Experimental results

According to lab measurements, SrMo0.5Zn0.5O3 (tetragonal perovskite, cell of 4 formula units) has a unit cell of a = 5.56 Å, c = 7.97 Å.
According to lab measurements, Ti0.9V0.1C0.5 (fcc) has a unit cell of a = 4.29 Å.